Experimental results

Measurements on C (Fd-3m, diamond) yield a linear thermal expansion coefficient of 1.5 10⁻⁶/K.